Experimental results

[lab-measured] SiC (F-43m, film, at 633 nm, 3C (beta, zincblende), r41, n-type epitaxial film, 10 ms pulses, 298 K): Pockels coefficient = 2.7 pm/V
[lab-measured] Bi12SiO20 (I23, sillenite, r41): Pockels coefficient = 4.5 pm/V
[lab-measured] KH2PO4 (at 546 nm, -42m, r63, unclamped): Pockels coefficient = -10.3 pm/V
[lab-measured] NH4H2PO4 (at 630 nm, r63): Pockels coefficient = 8 pm/V
[lab-measured] CdTe (at 27950 nm, r41, unclamped): Pockels coefficient = 5.04 pm/V
[lab-measured] CdTe (F-43m, at 10600 nm, zinc blende, r41, 298 K): Pockels coefficient = 6.8 pm/V
[lab-measured] BaTiO3 (tetragonal, effective rc = r33 - (na/nc)^3 r13, unclamped, 298 K): Pockels coefficient = 110 pm/V
[lab-measured] LiNbO3 (at 633 nm, r33, unclamped): Pockels coefficient = 32.2 pm/V